Values from experiment

CuCr1.75Rh0.25Se4 (Fd-3m, spinel) | lab-measured | Curie temperature 425 K
EuO | lab-measured | Curie temperature 69.4 K
NpRe2 (P63/mmc, MgZn2 type) | lab-measured | Curie temperature 47 K
NiCr0.3Fe1.7O4 (ceramic, nanocrystalline) | lab-measured | Curie temperature 747.58 K
Co (bulk) | lab-measured | Curie temperature 1388 K
Fe4(Fe(CN)6)3 (Prussian Blue) | lab-measured | Curie temperature 5.5 K
Fe5P3 | lab-measured | Curie temperature 635 K
Ni (fcc, bulk) | lab-measured | Curie temperature 631 K